Laboratory data

According to lab measurements, Ca2H2Si2O7(H2O) (at 589 nm, suolunite, middle principal value) has a refractive index of 1.62.
In the laboratory, ZnTe (F-43m, at 1058 nm, zincblende) shows a refractive index of 2.772.
In the laboratory, NaAl3(PO4)2(OH)4 (at 589 nm, brazilianite, greatest principal value) shows a refractive index of 1.624.
According to lab measurements, K(UO2)(AsO4)(H2O)4 (at 589 nm, abernathyite, along c) has a refractive index of 1.57.